Values from experiment

## Zr3Si2 (tetragonal)
Experimental results
formation enthalpy: -92 kcal/mol

## NaH (298 K)
Experimental results
formation enthalpy: -13.94 kcal/mol

## OsO4 (white, 298 K)
Experimental results
formation enthalpy: -91.7 kcal/mol

## AlF3 (298 K)
Experimental results
formation enthalpy: -356.3 kcal/mol

## MnO (rock-salt, 298 K)
Experimental results
formation enthalpy: -92 kcal/mol

## NbC (298 K)
Experimental results
formation enthalpy: -33.4 kcal/mol

## Ni5P2 (298 K)
Experimental results
formation enthalpy: -103.5 kcal/mol

## NiI2 (R-3m, CdCl2 type, 298 K)
Experimental results
formation enthalpy: -23 kcal/mol